Values from experiment

Experiments find that C (graphite) has a work function of 4.3 eV.

Experiment gives C a work function of 4.35 eV.

Experiment gives W (Richardson constant A = 60 A/cm2/K2) a work function of 4.52 eV.

Experiments find that Nb ((001) face) has a work function of 4.02 eV.

Experiments find that ThB6 (effective, Richardson constant only 0.3) has a work function of 2.92 eV.

Experiment gives SnO2 (film, 5% Mg-doped, spin-coated) a work function of 5.46 eV.

Experiment gives Si (Fd-3m, diamond) a work function of 4.5 eV.

Experiment gives La (W0 in W = W0 + alpha T, extrapolated to 0 K) a work function of 3.3 eV.